Laboratory data

Be (mean specific heat) was studied experimentally, and its heat capacity equals 16.9 J/(mol K).
Fe (average specific heat) was studied experimentally, and its heat capacity equals 25.1 J/(mol K).
Te (mean over 0-100 C, 273 to 373 K) was studied experimentally, and its heat capacity equals 26.8 J/(mol K).
As measured, Pt0.826Rh0.174 (approximate, 293 K) is found to have a heat capacity of 26 J/(mol K).
As measured, CaCl2(H2O)6 is found to have a heat capacity of 319 J/(mol K).
As measured, MnO2 (298.15 K) is found to have a heat capacity of 54.42 J/(mol K).
Al(OH)3 (hydrargillite) was studied experimentally, and its heat capacity equals 93.08 J/(mol K).
As measured, Dy (293 K) is found to have a heat capacity of 28.1 J/(mol K).
As measured, CeO2 is found to have a heat capacity of 61.63 J/(mol K).
As measured, Tl2CS3 (298 K) is found to have a heat capacity of 136.5 J/(mol K).
As measured, Ca(BO2)2 (298 K) is found to have a heat capacity of 103.98 J/(mol K).
As measured, Cr (293 K) is found to have a heat capacity of 23.21 J/(mol K).